Zn0.98Mn0.02O (P63mc, polycrystal, wurtzite, 2p3/2, Mn3+ component, for Mn) | experimental | core-level binding energy 642.6 eV
V2O5 (1s, C 1s = 285.0 eV reference, for O) | experimental | core-level binding energy 530.6 eV
LiNi0.45Co0.15Mn0.4O2 (R-3m, 2p3/2, Co3+, for Co) | experimental | core-level binding energy 780 eV
Yb (5s, for Yb) | experimental | core-level binding energy 51.3 eV